Experiment gives Cs2TeCl6 (cubic, for Te-Cl) a bond length of 2.51 Å.

Experiment gives Pd (fcc, for Pd-Pd, 293 K) a bond length of 2.75 Å.